formula & method & bond length [Å] \\
\hline
Ga2Te3 (sphalerite type, for Ga-Te) & experiment & 2.5 \\